AlVO4(H2O)3 (at 589 nm, steigerite, least principal value) by measurement -> refractive index 1.73
NaBePO4 (at 589 nm, beryllonite, greatest principal value) by measurement -> refractive index 1.561
NaAl3Si3O10(OH)2 (at 589 nm, paragonite, middle principal value) by measurement -> refractive index 1.594
Ge (average index) by measurement -> refractive index 4
As39S32Se29 (amorphous, film, at 632.8 nm, unexposed film) by measurement -> refractive index 2.72
Ca2SiO4 (at 589 nm, β (larnite)) by measurement -> refractive index 1.715
CdCr2Se4 (Fd-3m, spinel, 298 K) by measurement -> refractive index 3.02
Na2Fe(SO4)2(H2O)4 (at 589 nm, greatest principal value) by measurement -> refractive index 1.516
CoGaF5(H2O)7 (at 589 nm, single value listed) by measurement -> refractive index 1.45
CaSiO3 (P-1, at 589 nm, pseudowollastonite, middle principal value) by measurement -> refractive index 1.611
PbAl2O4 (at 589 nm, in the basal plane) by measurement -> refractive index 1.91
Al0.804Ga0.196As (at 590.4 nm, pseudo-optical function, no surface overlayer correction) by measurement -> refractive index 3.322
La (at 578 nm) by measurement -> refractive index 1.74
TeO2 (P41212, at 1550 nm, paratellurite, along c) by measurement -> refractive index 2.317
Cs2LiLaBr6 (Ce-doped) by measurement -> refractive index 1.85
KAuCl3Br (at 589 nm, least principal value) by measurement -> refractive index 1.755
Cu(UO2)2(PO4)2(H2O)8 (at 589 nm, metatorbernite, single value) by measurement -> refractive index 1.626
Fe (at 10000 nm, 300 K) by measurement -> refractive index 6.34
Lu3Al5O12 (Ia-3d, at 633 nm, garnet) by measurement -> refractive index 1.84
Na0.38Ca0.612K0.008Al1.612Si2.388O8 (at 589 nm, labradorite, natural, least principal value) by measurement -> refractive index 1.56
KH2PO4 (at 1500 nm, along c) by measurement -> refractive index 1.455
FeSi2 (film, at 193.7 nm, β, orthorhombic, polycrystalline film) by measurement -> refractive index 1.023
Na4SiO4 (at 589 nm, α (high temperature), least principal value) by measurement -> refractive index 1.524
SiO2 (at 508 nm, α-quartz, along c) by measurement -> refractive index 1.5575
HoOF (at 589 nm, tetragonal, least principal value) by measurement -> refractive index 1.718
(Pb3MgNb2O9)0.20667(PbTiO3)0.38 (at 546.1 nm, along c, 298 K) by measurement -> refractive index 2.654
AlAs (at 870 nm) by measurement -> refractive index 2.98
CaLiAl3BeSi2O10(OH)2 (at 589 nm, bityite, middle principal value) by measurement -> refractive index 1.659
K2SeO4 (at 589 nm, orthorhombic, least principal value, 298 K) by measurement -> refractive index 1.535
Si (at 299792 nm, at 1 THz, float-zone, high resistivity) by measurement -> refractive index 3.418
CaTiSiO5 (at 589 nm, titanite, least principal value) by measurement -> refractive index 1.888
NH4H2PO4 (ordinary index n0, in the basal plane) by measurement -> refractive index 1.53